Q: What refractive index has been measured for Al2O3 (R-3c, at 265.2 nm, sapphire, synthetic, in the basal plane, 297 K)?
A: 1.8.

Q: What refractive index has been measured for Te (crystalline, long-wavelength limit)?
A: 5.3.

Q: What refractive index has been measured for MgBaF4 (at 480.125 nm, least principal value, 295 K)?
A: 1.5.

Task: give the experimental result for (NH4)2SO4 (at 589 nm, orthorhombic).
Answer: refractive index 1.5

Task: give the experimental result for Mg12Fe8(SiO4)10 (at 589 nm, olivine, middle principal value).
Answer: refractive index 1.7

Task: give the experimental result for TiO2 (P42/mnm, rutile, average index, visible light).
Answer: refractive index 2.8

Q: What refractive index has been measured for SiO2 (film, nominal value)?
A: 1.5.

Q: What refractive index has been measured for GaAs (infrared, 300 K)?
A: 3.3.